{"formula": "Pb (for Sn)", "source": "experimental", "activation energy of diffusion [eV]": 1.1361}